Cs2AgTlBr6 exhibits a band gap of 0.95 eV.

TlInGe2Se6 is a semiconductor with a band gap of 2.38 eV.

Consider Tl2Ge2Se5, which has a band gap of 2.0 eV.

Another example is thallium gallium diselenide (TlGaSe2), with a band gap of about 1.93 eV.